Experimental results

UAl0.65Mn1.35 (P63/mmc, MgZn2 type (C14)) was studied experimentally, and its unit cell equals a = 5.19 Å, c = 8.19 Å.
U (P42/mnm, β, high-temperature phase) was studied experimentally, and its unit cell equals a = 10.76 Å, c = 5.66 Å.
Ca24Al12(OH)74(SO4)(CO3)4(H2O)36 (powder, AFm, trigonal R, dried at 35% relative humidity) was studied experimentally, and its unit cell equals a = 5.77 Å, c = 49.2 Å.
W (Pm-3n, β, A15) was studied experimentally, and its unit cell equals a = 5.05 Å.
Ir1.07Mn1.07Sn0.86 (F-43m, C1_b half-Heusler, 298 K) was studied experimentally, and its unit cell equals a = 6.18 Å.
YH2 (Fm-3m, fluorite) was studied experimentally, and its unit cell equals a = 5.2 Å.
In2O3 (bulk) was studied experimentally, and its unit cell equals a = 10.12 Å.
AlN (P63mc, powder, wurtzite) was studied experimentally, and its unit cell equals a = 3.12 Å, c = 4.98 Å.
As measured, La(Ni0.82Ge0.18)13 (Fm-3c, NaZn13 type) is found to have a unit cell of a = 11.37 Å.
Ti7Cl16 (orthorhombic) was studied experimentally, and its unit cell equals a = 14.42 Å, b = 9.99 Å, c = 6.89 Å.
YCrB4 (298 K) was studied experimentally, and its unit cell equals a = 5.94 Å.
Pb2GeS4 (α, monoclinic) was studied experimentally, and its unit cell equals c = 10.91 Å.
As measured, TmBa2Cu3O7 (nominal O7) is found to have a unit cell of b = 3.88 Å.
Bi2Te3 (hexagonal cell) was studied experimentally, and its unit cell equals a = 4.38 Å, c = 30.49 Å.
Cu2GeTe3 (diamond type) was studied experimentally, and its unit cell equals a = 5.95 Å.
WO3 (tetragonal, high-temperature form) was studied experimentally, and its unit cell equals a = 7.44 Å, c = 3.88 Å.
As measured, Tl2TeCl6 (Fm-3m, K2PtCl6 type (J1_1)) is found to have a unit cell of a = 10.13 Å.
As measured, PuAs (Fm-3m, NaCl type) is found to have a unit cell of a = 5.86 Å.
ZnIn2S4 (polytype XIV) was studied experimentally, and its unit cell equals a = 3.85 Å, c = 172.76 Å.
As measured, Ca3Ge(OH)6(SO4)2(H2O)3 (schaurteite) is found to have a unit cell of a = 8.53 Å, c = 10.8 Å.
As measured, ZrIn3 (I4/mmm, TiAl3 type (DO22), high-temperature form) is found to have a unit cell of a = 4.24 Å.
NH4Br (powder, solid) was studied experimentally, and its unit cell equals a = 4.06 Å.
LaFeO3 (orthorhombic perovskite (GdFeO3 type)) was studied experimentally, and its unit cell equals a = 5.55 Å, b = 5.56 Å, c = 7.87 Å.
As measured, ErVB4 (YCrB4 type, 298 K) is found to have a unit cell of a = 5.96 Å.